Q: What heat of fusion has been measured for Pu?
A: 0.676 kcal/mol.

Q: What heat of fusion has been measured for HgBr2?
A: 4.62 kcal/mol.

Q: What heat of fusion has been measured for Se (hexagonal, grey)?
A: 1.4 kcal/mol.

Q: What heat of fusion has been measured for NH4NO3 (solid)?
A: 1.539 kcal/mol.

Task: give the experimental result for NH3 (solid).
Answer: heat of fusion 1.3516 kcal/mol

Q: What heat of fusion has been measured for In (tetragonal)?
A: 0.78 kcal/mol.

Task: give the experimental result for NaPb.
Answer: heat of fusion 3.9 kcal/mol

Task: give the experimental result for F2 (solid).
Answer: heat of fusion 0.12 kcal/mol

Q: What heat of fusion has been measured for BeF2 (B)?
A: 1.137 kcal/mol.

Q: What heat of fusion has been measured for Li3AlF6 (E)?
A: 20.6 kcal/mol.

Q: What heat of fusion has been measured for Mg?
A: 2.2 kcal/mol.

Task: give the experimental result for KFeCl4.
Answer: heat of fusion 3.83 kcal/mol